Experimental results

UNi2Si2 (I4/mmm, ThCr2Si2 type) | measured | unit cell a = 3.958 Å, c = 9.514 Å
K0.179Na0.37Ca0.451Al1.451Si2.549O8 (triclinic feldspar, K-exchanged natural plagioclase) | measured | unit cell a = 8.23 Å, b = 12.896 Å, c = 7.123 Å